{"formula": "Ag3AsS3 (at 632.8 nm, proustite, along c, 293 K)", "source": "measured", "refractive index": 2.7391}
{"formula": "Na2B4O7(H2O)10 (at 486 nm, borax, greatest principal value)", "source": "measured", "refractive index": 1.4778}